TiN (polycrystal, 298 K) by measurement -> linear thermal expansion coefficient 8.07 10⁻⁶/K
SiO2 (amorphous, fused silica, 298 K) by measurement -> linear thermal expansion coefficient 0.6 10⁻⁶/K
SiO2 (approximate; crystalline, in the basal plane, 273 to 473 K) by measurement -> linear thermal expansion coefficient 18 10⁻⁶/K
Ag (600 K) by measurement -> linear thermal expansion coefficient 21 10⁻⁶/K
SnO2 (P42/mnm, cassiterite, in the basal plane, 313 K) by measurement -> linear thermal expansion coefficient 3.2 10⁻⁶/K
NbC0.45 (hexagonal, 298 to 1273 K) by measurement -> linear thermal expansion coefficient 8.16 10⁻⁶/K
Y (along c, 1050 K) by measurement -> linear thermal expansion coefficient 22.3 10⁻⁶/K
Pb (99.73% Pb, 290 to 373 K) by measurement -> linear thermal expansion coefficient 29.3 10⁻⁶/K
Si3N4 (α, mean over 25-1000, temperature unit doubtful) by measurement -> linear thermal expansion coefficient 2.9 10⁻⁶/K
YAlO3 by measurement -> linear thermal expansion coefficient 8.2 10⁻⁶/K
NaF (Fm-3m, NaCl structure, 300 K) by measurement -> linear thermal expansion coefficient 34.2 10⁻⁶/K
PbF2 (298 K) by measurement -> linear thermal expansion coefficient 29 10⁻⁶/K